{"formula": "Fe (α (bcc), to hexagonal ε phase, approximate, at low temperature)", "source": "experimental", "transition pressure [GPa]": 13}